Laboratory data

| compound | zone-centre TO phonon [meV], measured |
|---|---|
| GaSb | 28 |
| InP (F-43m, zinc blende, 300 K) | 38 |